| compound | unit cell, experimental |
|---|---|
| CaU(PO4)2(H2O)2 (P6222, ningyoite, pseudohexagonal cell, water content 1-2) | a = 6.86 Å, c = 6.38 Å |
| NdY3S6 (monoclinic, unique axis c (gamma angle given)) | a = 10.99 Å, b = 11.28 Å, c = 4 Å |
| Li0.02(K0.6Na0.4)0.98NbO3 (ceramic, orthorhombic perovskite, with 0.5 wt% ZnO sintering aid, Bmm2 setting) | a = 5.676 Å, b = 3.946 Å, c = 5.645 Å |
| U (α, A20, Amam setting, 298 K) | a = 4.956 Å, b = 5.87 Å, c = 2.854 Å |
| Sr (fcc) | a = 6.08 Å |
| NiSb (P63/mmc, NiAs type) | a = 3.948 Å, c = 5.15 Å |
| B9P (rhombohedral) | a = 5.99 Å, c = 11.98 Å |
| Al2Mg5Si3O10(OH)8 (penninite (chlorite)) | a = 5.32 Å, b = 9.21 Å |
| Cu2ZnSiS4 (orthorhombic) | a = 7.436 Å |
| CaSnO3 (orthorhombic perovskite, larger orthorhombic cell) | b = 7.882 Å, c = 11.325 Å |
| ZrMo2 (Fd-3m, C15) | a = 7.6 Å |
| CaAl4O7 (grossite) | a = 12.897 Å, b = 8.879 Å, c = 5.454 Å |
| ZnPS3 (monoclinic) | b = 10.28 Å |
| NiPo (P63/mmc, NiAs type) | c = 5.662 Å |
| AmO2 (Fm-3m, CaF2 type) | a = 5.377 Å |
| KDyS2 (R-3m, α-NaFeO2 type) | a = 4.03 Å, c = 21.83 Å |